Experimental results

When Mn1.98Fe0.02Sb (same for all x <= 0.02, below spin-flop transition, for Fe, 80 K) is measured, the hyperfine field is 49.6 kOe.
Researchers measured Fe3O4 (Fd-3m, magnetite, inverse spinel, tetrahedral site, for Fe, 295 K) and found that its hyperfine field is 491 kOe.
When EuSO4 (saturation value, Eu2+, Eu-151, for Eu) is measured, the hyperfine field is 324 kOe.
When Fe0.99Ir0.01 (dilute Ir impurity in iron, for Ir) is measured, the hyperfine field is 1495 kOe.
When FeS (P63/mmc, powder, NiAs type, magnetic component, ball-milled 19 h, for Fe) is measured, the hyperfine field is 275.16 kOe.
When Cu0.05Ni0.95 (at 57Fe probe nuclei, for Fe, 0 K) is measured, the hyperfine field is 276 kOe.
When La0.6Sr0.4FeO3 (R-3c, rhombohedral, Fe(3-x)+ sextet 2, oxygen-deficient, quenched in CO/CO2 10:90, for Fe, 130 K) is measured, the hyperfine field is 522.7 kOe.
When Mn4Sn (powder, approximate; field negative, for Sn, 298 K) is measured, the hyperfine field is 40 kOe.
Researchers measured Fe5C2 (powder, χ-carbide, site III, phase in used catalyst, for Fe, 77 K) and found that its hyperfine field is 109 kOe.
When CuCl2(H2O)2 (internal field, antiferromagnetic state, near 0 K, for Cl) is measured, the hyperfine field is 28 kOe.
When MnB (second of two lines, for Mn, 300 K) is measured, the hyperfine field is 193 kOe.
Researchers measured Fe (at dilute Ga impurity nuclei in iron host, for Ga, 4.2 K) and found that its hyperfine field is 110 kOe.
Researchers measured MnNiSb (for Sb, 297 K) and found that its hyperfine field is 276.7 kOe.
When Y3Fe5O12 (dilute Cr3+ dopant at octahedral a-site, zero external field, for Cr, 4.2 K) is measured, the hyperfine field is 327.4 kOe.
When ZnCr2O4 (dilute Fe probe; value for 0 K, for Fe, 0 K) is measured, the hyperfine field is 130 kOe.
Researchers measured La0.9Ca0.1Cr0.9Sn0.1O3 (perovskite, transferred field at Sn, for Sn, 85 K) and found that its hyperfine field is 30 kOe.
Researchers measured Ni (at impurity nucleus in host metal, for Mn, 298 K) and found that its hyperfine field is 293 kOe.
When NpAl2 (for Np) is measured, the hyperfine field is 3150 kOe.
Researchers measured EuZn13 (extrapolated to 0 K, for Eu, 0 K) and found that its hyperfine field is 283 kOe.
When Fe3F8(H2O)2 (C2/m, Fe2+ site, for Fe) is measured, the hyperfine field is 47 kOe.
Researchers measured EuSi2 (for Eu, 4.2 K) and found that its hyperfine field is 286 kOe.
Researchers measured Fe79B19Ga2 (amorphous, centre of broad distribution, for B) and found that its hyperfine field is 27 kOe.
Researchers measured La0.6Sr0.4FeO3 (R-3c, rhombohedral, Fe(3-x)+ sextet 1, oxygen-deficient, quenched in CO/CO2 10:90, for Fe, 298 K) and found that its hyperfine field is 535.5 kOe.
Researchers measured MnF2 (approximate, from zero-field frequency extrapolated to 0 K, for Mn) and found that its hyperfine field is 650 kOe.
When LuFeO3 (supertransferred field at dilute Sn4+ impurity, 0 K value, for Sn) is measured, the hyperfine field is 160 kOe.